Reported measurements

formula & method & transverse speed of sound [m/s] \\
\hline
Ta (Im-3m, bcc (A2)) & experiment & 2030 \\
SiO2 (quartz, shear horizontal, AT-cut, Z' propagating, along Z' in AT-cut plate) & experiment & 5100 \\
H2O (P63/mmc, ice Ih, 257 K) & experiment & 1960 \\
SnSe & experiment & 1250 \\
Fe (electrolytic iron, 298 K) & experiment & 3240 \\
AlPO4 (berlinite, AT-cut plate, thickness shear mode, along normal to AT cut) & experiment & 2870 \\